B₆Si is a semiconductor. Its band gap is approximately 0.5 eV. The band gap of strontium boride (SrB₆) is around 1.0 eV.